When W (at 589 nm, bulk sample, 298 K) is measured, the refractive index is 3.46.